Laboratory data

| compound | melting point [°C], experimental |
|---|---|
| ScF3 | 1552 |
| Ho2O3 | 2365 |
| Ga (99.999% pure) | 29.78 |
| Na2SiO3(H2O)9 | 47 |
| K2CrO4 | 968.3 |
| Ge (Fd-3m, diamond) | 937 |
| PbF2 (cubic) | 855 |
| NbBr5 | 265.2 |
| Al6Si2O13 | 1849 |
| MgO (ceramic, 99.1% purity) | 2790 |
| SrO (freezing point) | 2599 |
| Mg2SiO4 (ceramic, forsterite) | 1885 |
| Ba3B2O6 (congruent) | 1383 |
| Sr4OBr6 | 890 |
| (FSNO)3 (trans isomer, molecular solid) | -12.5 |
| Li4SiO4 (pseudohexagonal, incongruent) | 1250 |
| RaCl2 (monoclinic) | 1000 |
| Cu2GeSe3 (diamond type) | 783 |
| As2O3 | 280 |
| ClCN | -6.5 |
| Er2Si2O7 | 1799 |
| Be2SiO4 | 1560 |
| TiO2 | 1935 |
| S (α (rhombic)) | 112.8 |